{"formula": "CuMoO4 (P-1, powder, γ, third-order Birch-Murnaghan fit, B0' = 3.1)", "source": "measured", "bulk modulus [GPa]": 68}
{"formula": "Al (isothermal, 298 K)", "source": "measured", "bulk modulus [GPa]": 73}
{"formula": "InAs (300 K)", "source": "measured", "bulk modulus [GPa]": 59}
{"formula": "RbH (6-coordinated)", "source": "measured", "bulk modulus [GPa]": 10}
{"formula": "CsCl", "source": "measured", "bulk modulus [GPa]": 18}
{"formula": "CdGeAs2 (I-42d, chalcopyrite)", "source": "measured", "bulk modulus [GPa]": 70}
{"formula": "In0.53Ga0.47As (F-43m, zincblende)", "source": "measured", "bulk modulus [GPa]": 69}
{"formula": "AlN (4-coordinated)", "source": "measured", "bulk modulus [GPa]": 194}
{"formula": "Ca8(WO4)2Al12O24 (sodalite type)", "source": "measured", "bulk modulus [GPa]": 59}
{"formula": "Mg2SiO4 (forsterite)", "source": "measured", "bulk modulus [GPa]": 128}
{"formula": "Ni (polycrystal, hard, 293 K)", "source": "measured", "bulk modulus [GPa]": 188}
{"formula": "Ta (298 K)", "source": "measured", "bulk modulus [GPa]": 209}
{"formula": "LiF (adiabatic)", "source": "measured", "bulk modulus [GPa]": 68}
{"formula": "SrF2", "source": "measured", "bulk modulus [GPa]": 74}
{"formula": "NiTi", "source": "measured", "bulk modulus [GPa]": 140}
{"formula": "Pt", "source": "measured", "bulk modulus [GPa]": 275}